## Nb (for S, 1643 to 2043 K)
Experimental results
diffusion prefactor D0: 2600 cm²/s

## Si (for Al)
Experimental results
diffusion prefactor D0: 0.5 cm²/s